compound, source, Néel temperature [K]
Dy (onset of spiral order), measured, 179
Er (c-axis component orders first; basal plane component orders at lower temperature), measured, 80
"Tb0.5Eu0.5MnO3 (Pnma, orthorhombic perovskite, Mn moments, incommensurate order)", measured, 50
"EuSe (Fm-3m, rock salt)", measured, 4.3
"HoPt2Al3 (Cmmm, YPt2Al3 type)", measured, 5.5
"Tb2S3 (Pnma, α, lower of two successive transitions, Tb2 site orders)", measured, 3.5
YbFe2Si2, measured, 0.75
"PrFeAsO (Cmme, polycrystal, orthorhombic, Fe sublattice, spin-density wave)", measured, 127
Mn3InN (approximate), measured, 300
"Fe0.8Co0.2Si (cubic, helimagnetic ordering (long-period helix))", measured, 32.2
"FeOOH (goethite (α), natural stoichiometric goethite)", measured, 398
ErMo6Se8 (Chevrel), measured, 1.1
KCoF3 (perovskite), measured, 114
"MnSe0.8Te0.2 (Fm-3m, NaCl type)", measured, 130
"UPdSn (hexagonal GaGeLi type, noncollinear; second magnetic transition at 20 K)", measured, 45
Lu2Fe17 (helical between 100 and 270 K), measured, 270
UO2, measured, 30.44
"CeFeAsO (Fe sublattice ordering, undoped parent)", measured, 140
BaFe2As2 (spin density wave), measured, 138
Fe2O3 (α (hematite)), measured, 980
"(NH4)2Mn(SO4)2(H2O)6 (canted antiferromagnet, broad transition)", measured, 0.181
"Er2Ba4Cu7O14.9 (powder, ordering of Er moments)", measured, 0.54
MnF2 (body-centred tetragonal Mn lattice), measured, 67
CaMn2O4, measured, 225